By experiment, one obtains for Na6Ge2S7 a monoclinic angle β of 109.49 °.
Measurements on ErCl3 (AlCl3 type) yield a monoclinic angle β of 110.76 °.
By experiment, one obtains for CaAl4Si2O10(OH)2 (margarite-2M1, 298 K) a monoclinic angle β of 95.5 °.
By experiment, one obtains for (NH4)3Sc(SO4)3 (powder, monoclinic) a monoclinic angle β of 88.022 °.